Laboratory data

## MnO2 (P42/mnm, pyrolusite, β)
Experimental results
density: 5120 kg/m³

## ScCl3 (298 K)
Experimental results
density: 2390 kg/m³

## Ti (P63/mmc, hcp)
Experimental results
density: 4540 kg/m³

## C (P63/mmc, graphite)
Experimental results
density: 2250 kg/m³

## TiO2 (tetragonal)
Experimental results
density: 4250 kg/m³

## Si (film, polysilicon, random grains)
Experimental results
density: 2331 kg/m³

## Pb (293 K)
Experimental results
density: 11373 kg/m³

## Ca2AlFeO5 (Ima2, orthorhombic)
Experimental results
density: 3732 kg/m³

## Au (1000 K)
Experimental results
density: 18650 kg/m³

## H2O (ice, near the melting point, not room temperature)
Experimental results
density: 917 kg/m³

## Na2Al2Si3O10(H2O)2 (Fdd2, natrolite)
Experimental results
density: 2230 kg/m³

## W0.985Re0.015 (W-1.5 wt% Re, 293.15 K)
Experimental results
density: 19400 kg/m³

## Al2O3 (polycrystal, 300 K)
Experimental results
density: 3970 kg/m³

## S (β (monoclinic))
Experimental results
density: 1957 kg/m³

## Ta (100 K)
Experimental results
density: 16490 kg/m³

## Ca3Al2(SiO4)3 (grossular)
Experimental results
density: 3594 kg/m³